[experimental] Hf (bcc): melting point = 2500 K
[experimental] La0.2Y0.8B6 (approximate, read from figure): melting point = 2800 K
[experimental] FeTe0.9: melting point = 1200 K
[experimental] Gd (β): melting point = 1580 K
[experimental] HF (solid): melting point = 190 K
[experimental] AlSb: melting point = 1340 K
[experimental] Co2MnGe (L21, approximate): melting point = 1300 K
[experimental] As2Se3: melting point = 641 K
[experimental] CuBr: melting point = 750 K
[experimental] Sn (freezing point, ITS-90 fixed point): melting point = 505 K
[experimental] Na2BeF4: melting point = 848 K
[experimental] Ni53.7Mn26.4Ga19.9 (solidification temperature on cooling, to partially disordered B2' phase): melting point = 1390 K
[experimental] AlN (hexagonal): melting point = 3070 K
[experimental] La2O3 (approximate): melting point = 2580 K
[experimental] Ca3Ti2O7: melting point = 2000 K
[experimental] MgO: melting point = 3070 K
[experimental] KMnF3 (perovskite): melting point = 1310 K
[experimental] TaB2 (approximate): melting point = 3270 K
[experimental] InI3 (monoclinic): melting point = 480 K
[experimental] AsH3 (triple point, 24.6 mm Hg): melting point = 157 K
[experimental] PbSe: melting point = 1360 K
[experimental] Cu: melting point = 1350 K
[experimental] O2 (solid, triple point): melting point = 54 K
[experimental] Cs2SO4 (I): melting point = 1290 K